Experimental results

## ZnTe (cubic)
Measured results
elastic constant C12: 41 GPa

## Mg3Al2Si3O12 (pyrope, garnet, 298 K)
Measured results
elastic constant C12: 111 GPa

## Si (Fd-3m, diamond, 293 K)
Measured results
elastic constant C12: 64 GPa

## SiC (F-43m, β (zincblende))
Measured results
elastic constant C12: 146 GPa

## BaF2 (adiabatic, 298 K)
Measured results
elastic constant C12: 42 GPa

## MgAl7O11.5 (Fd-3m, spinel, 298 K)
Measured results
elastic constant C12: 168 GPa

## BaTiO3 (tetragonal, constant electric field, 298 K)
Measured results
elastic constant C12: 107 GPa

## PbS
Measured results
elastic constant C12: 38 GPa

## NH4H2PO4 (tetragonal (-42m))
Measured results
elastic constant C12: 5.9 GPa

## NaCl
Measured results
elastic constant C12: 13 GPa

## In
Measured results
elastic constant C12: 40 GPa

## Bi12GeO20 (cubic, 298 K)
Measured results
elastic constant C12: 32 GPa